Values from experiment

As measured, CuSbSe2 (298 K) is found to have a formation enthalpy of -98 kJ/mol.
PbSe (Fm-3m, clausthalite, 298.15 K) was studied experimentally, and its formation enthalpy equals -100 kJ/mol.
As measured, Al0.3Fe0.7 (β', 298 K) is found to have a formation enthalpy of -16 kJ/mol.
As measured, NbBr5 is found to have a formation enthalpy of -565 kJ/mol.
MnB (orthorhombic, 298 K) was studied experimentally, and its formation enthalpy equals -71 kJ/mol.
Al2O3 (298 K) was studied experimentally, and its formation enthalpy equals -1680 kJ/mol.
LiH (Fm-3m, rock-salt, 298 K) was studied experimentally, and its formation enthalpy equals -89 kJ/mol.
As measured, AlCl3 (293 K) is found to have a formation enthalpy of -691 kJ/mol.